It takes 2.54 eV to lift an electron across the band gap of Hg₇InS₆Cl₅. Consider HgSb₄S₈, which has a band gap of 1.68 eV.